[lab-measured] PbS (at 619.9 nm): extinction coefficient = 1.48
[lab-measured] GaAs (at 774.9 nm, chemically polished): extinction coefficient = 0.066
[lab-measured] Ni (at 1000 nm, bulk sample): extinction coefficient = 5.26
[lab-measured] InP (at 436 nm): extinction coefficient = 0.856
[lab-measured] Ag (at 8000 nm): extinction coefficient = 57
[lab-measured] Al (at 484 nm, 298 K): extinction coefficient = 6.283
[lab-measured] Au (film, at 950 nm): extinction coefficient = 5.691
[lab-measured] Au ((110) face, at 1240 nm, electropolished): extinction coefficient = 8.03
[lab-measured] NiSi (film, at 619.9 nm, polycrystalline film): extinction coefficient = 2.763
[lab-measured] Pt (at 1550 nm, 298 K): extinction coefficient = 7.04
[lab-measured] Co (at 632.8 nm): extinction coefficient = 4.16
[lab-measured] Au (film, at 550 nm): extinction coefficient = 2.295
[lab-measured] Cu0.58Ni0.42 (at 589.3 nm, composition converted from 40 vol% Ni): extinction coefficient = 3.08
[lab-measured] Y2O3 (film, at 250 nm): extinction coefficient = 0.004
[lab-measured] As2Se3 (amorphous, film, at 632.8 nm, 250 nm film, deposited with 50 Hz vibration): extinction coefficient = 0.05887
[lab-measured] W (at 472 nm, bulk sample): extinction coefficient = 2.26
[lab-measured] Ni (at 589 nm, bulk sample): extinction coefficient = 3.33
[lab-measured] Ag (at 580 nm): extinction coefficient = 3.6
[lab-measured] GeSb2Te4 (Fm-3m, film, at 650 nm, rock salt): extinction coefficient = 4.2
[lab-measured] Mo (at 12398 nm): extinction coefficient = 68.51
[lab-measured] GaAs (at 269.5 nm): extinction coefficient = 3.169
[lab-measured] Ni (at 406 nm): extinction coefficient = 2.45
[lab-measured] Ni (at 1030 nm, 298 K): extinction coefficient = 5.1
[lab-measured] Al (film, at 950 nm, evaporated mirror coating): extinction coefficient = 8.5
[lab-measured] CdTe (at 551 nm): extinction coefficient = 0.411
[lab-measured] Ni (at 520 nm, 298 K): extinction coefficient = 3.06
[lab-measured] As2S3 (amorphous, at 25000 nm): extinction coefficient = 0.2
[lab-measured] Cr2O3 (film, at 564 nm): extinction coefficient = 0.229
[lab-measured] Al (at 620 nm): extinction coefficient = 7.48
[lab-measured] Sb (at 431 nm): extinction coefficient = 3.13
[lab-measured] PbTe (at 488 nm, 298 K): extinction coefficient = 2.7
[lab-measured] Ni (film, at 650 nm): extinction coefficient = 3.8